Reported measurements

Ba0.6K0.4Fe2As2 (122) was studied experimentally, and its superconducting temperature equals 38 K.
Pb0.5Bi0.5 (amorphous, amorphous or highly disordered) was studied experimentally, and its superconducting temperature equals 7 K.
HgBa2Ca2Cu3O8 (polycrystal, Hg-1223, maximum after oxygen annealing, approximate, Hg-deficient, carbon-contaminated) was studied experimentally, and its superconducting temperature equals 132 K.
TiO (approximate) was studied experimentally, and its superconducting temperature equals 1 K.